Measured properties

formula & method & elastic constant C13 [GPa] \\
\hline
Al2O3 (300 K) & experiment & 112.2 \\
Zn (hexagonal) & experiment & 50.8 \\
Pr (P63/mmc, α, double close-packed hexagonal, 300 K) & experiment & 14.3 \\
Cd (hexagonal, isothermal, 293 K) & experiment & 37.6 \\
K2Pt(CN)4Br0.3(H2O)3 (zero sound, protonated, tetragonal, 90 K) & experiment & 33 \\
Ca(OH)2 (P-3m1, portlandite) & experiment & 8.4 \\
CaMoO4 (tetragonal, 298 K) & experiment & 46.6 \\
Mg (hexagonal) & experiment & 21.6 \\